Experimental results

## InAs0.57P0.43 (direct, 300 K)
Measured results
band gap: 0.74 eV

## Kr (solid)
Measured results
band gap: 11.6 eV

## Ga0.16In0.84As0.31P0.69 (film, lattice-matched on InP)
Measured results
band gap: 1.12 eV

## CaTiO3 (perovskite, approximate value)
Measured results
band gap: 3.5 eV

## Sb2Te3 (hexagonal, 300 K)
Measured results
band gap: 0.24 eV

## GaN (film, strained Mg-doped layer, free exciton energy plus exciton binding energy, reflectance, 1.7 K)
Measured results
band gap: 3.49 eV

## Si (300 K)
Measured results
band gap: 1.12 eV

## BaTiS3 (P63cm, hexagonal, approximate value)
Measured results
band gap: 0.3 eV

## Na0.5Bi0.5WO4 (scheelite)
Measured results
band gap: 3.5 eV

## Hg0.89Mn0.11Te (indium-doped n-type, at helium temperatures)
Measured results
band gap: 0.17 eV

## ZnS (P63mc, wurtzite, 300 K)
Measured results
band gap: 3.91 eV

## C (Fd-3m, diamond, indirect, extrapolated to 0 K, 0 K)
Measured results
band gap: 5.49 eV

## Li6.4Cd4.8Sn4Se16 (orthorhombic)
Measured results
band gap: 1.95 eV

## Si (diamond, 600 K)
Measured results
band gap: 1.04 eV

## CuInSe2 (I-42d, film, chalcopyrite, free-exciton line plus calculated 7.6 meV exciton binding energy; epitaxial on GaAs(001), photoluminescence, 2 K)
Measured results
band gap: 1.05 eV

## AgInO2
Measured results
band gap: 2.0 eV

## ZnS (n-type)
Measured results
band gap: 3.6 eV

## Ga0.56In0.44P (film, direct, photoluminescence, 298 K)
Measured results
band gap: 1.9 eV

## SiC (6H)
Measured results
band gap: 2.9 eV

## CuInSe2 (film, epitaxial film, free exciton line plus calculated 7.6 meV exciton binding energy, photoluminescence, 2 K)
Measured results
band gap: 1.05 eV

## AlSb (F-43m, sphalerite)
Measured results
band gap: 1.57 eV

## CuBr (cubic, 293 K)
Measured results
band gap: 2.94 eV

## C (insulating carbon (diamond))
Measured results
band gap: 5.33 eV

## ZnO (P63mc, wurtzite, direct, 300 K)
Measured results
band gap: 3.44 eV

## BP (298 K)
Measured results
band gap: 2.0 eV

## Sn2P2Se6
Measured results
band gap: 1.73 eV

## CdSe (bulk, listed as optical band gap)
Measured results
band gap: 1.7 eV

## ZnSe (P63mc, wurtzite, direct, light polarized normal to c, photoconductivity, 300 K)
Measured results
band gap: 2.79 eV

## PbSe (Fm-3m, rock salt, cryogenic temperature)
Measured results
band gap: 0.14 eV

## AgInTe2 (chalcopyrite)
Measured results
band gap: 0.96 eV

## SiC (6H, indirect, 0 K)
Measured results
band gap: 3.0 eV

## InSb (approximate)
Measured results
band gap: 0.18 eV